Cr (Fm-3m, film, fcc, minority areas in UHV-deposited film on GaAs) by measurement -> unit cell a = 3.5 Å
CaAl12O19 (P63/mmc, magnetoplumbite type) by measurement -> unit cell a = 5.56 Å, c = 21.91 Å
Nd2Co14BH3.4 (P42/mnm, tetragonal, 298 K) by measurement -> unit cell a = 8.69 Å, c = 11.88 Å
Al2Si4O10(OH)2 (pyrophyllite 2M) by measurement -> unit cell a = 5.17 Å, b = 8.96 Å, c = 18.67 Å